Measured properties

Q: What unit cell has been measured for (NO)3Eu2(NO3)9 (P4132)?
A: a = 13.411 Å.

Task: give the experimental result for Ba(OH)Br (PbCl2 type (C23)).
Answer: unit cell a = 7.596 Å, b = 4.388 Å, c = 10.302 Å

Task: give the experimental result for Fe7S8 (pyrrhotite).
Answer: unit cell a = 6.885 Å

Task: give the experimental result for PbO2 (P42/mnm, rutile).
Answer: unit cell a = 4.946 Å, c = 3.379 Å

Task: give the experimental result for Co(OH)1.2(SO4)0.4 (C6 type (CdI2), subcell, few superstructure lines).
Answer: unit cell a = 3.13 Å, c = 7 Å

Task: give the experimental result for Mg5Si8O20(OH)2(H2O)8 (powder, palygorskite, monoclinic C2/m polytype).
Answer: unit cell a = 13.337 Å, b = 17.879 Å, c = 5.264 Å

Q: What unit cell has been measured for Cs2AgSmCl6 (Fm-3m, elpasolite (cubic K2NaAlF6 type))?
A: a = 10.8 Å.

Task: give the experimental result for TaAl3 (TiAl3 type (D0_22), face-centred tetragonal cell).
Answer: unit cell a = 5.433 Å, c = 8.553 Å

Task: give the experimental result for ZnGa2Te4 (I-4, defect chalcopyrite, structure uncertain, 298 K).
Answer: unit cell a = 5.937 Å, c = 11.87 Å

Q: What unit cell has been measured for Cu2Pb7(SO4)4(SiO4)2(OH)2 (wherryite)?
A: c = 9.142 Å.

Task: give the experimental result for Yb2Fe3O7 (P63/mmc, (2,1)-type).
Answer: unit cell c = 28.33 Å

Task: give the experimental result for EuIn2As2 (hexagonal).
Answer: unit cell a = 4.205 Å, c = 17.887 Å

Q: What unit cell has been measured for BP (cubic, 298 K)?
A: a = 4.538 Å.

Q: What unit cell has been measured for Th2Fe17 (monoclinic)?
A: a = 9.68 Å, b = 8.56 Å, c = 6.46 Å.

Q: What unit cell has been measured for PbBi4Te7 (trigonal)?
A: a = 4.423 Å, c = 23.876 Å.

Q: What unit cell has been measured for Zn(OH)N3 (CdI2 type)?
A: a = 3.2 Å, c = 7.4 Å.

Task: give the experimental result for BaB2Si2O8 (constant term of fit to thermal expansion data, at T = 0 of unstated scale).
Answer: unit cell a = 8.205 Å, b = 8.17 Å, c = 9.044 Å

Task: give the experimental result for MnO2 (I4/m, cryptomelane, α).
Answer: unit cell a = 9.815 Å, c = 2.847 Å

Q: What unit cell has been measured for TlI (B33)?
A: a = 5.25 Å, b = 4.58 Å, c = 12.95 Å.

Q: What unit cell has been measured for Ce0.3Co3Pu4.7 (I4/mcm, W5Si3 type, approximate composition, Ce-poor limit)?
A: a = 10.72 Å, c = 5.346 Å.

Task: give the experimental result for Cu2AgPbBiS4 (ángelaite).
Answer: unit cell a = 12.734 Å, b = 4.032 Å, c = 14.633 Å

Q: What unit cell has been measured for FePO4 (heterosite)?
A: a = 4.786 Å, b = 9.823 Å, c = 5.824 Å.

Q: What unit cell has been measured for MnB (FeB type)?
A: a = 4.145 Å, b = 5.56 Å, c = 2.977 Å.

Task: give the experimental result for Zn0.94V0.06O (P63mc, powder, wurtzite).
Answer: unit cell c = 5.207 Å